Measured properties

According to lab measurements, NH4ClO4 (solid, 298 K) has a formation enthalpy of -295.31 kJ/mol.